{"formula": "PbSn0.34Ti0.46Mg0.0667Nb0.1333O3 (ceramic)", "source": "experimental", "piezoelectric coefficient d33 [pC/N]": 380}